The forbidden gap of Cs3BAs2 (1.8 eV) is narrower than that of Cs5P5Se12 (2.17 eV). CsNdNb2O7 has a forbidden gap of approximately 3.64 eV. Take the forbidden gap of cesium telluride to be 3.3 eV. Cesium molybdenyl iodate has a 3.1 eV forbidden gap. Another example is Cs2SnS14, with a forbidden gap of about 2.44 eV.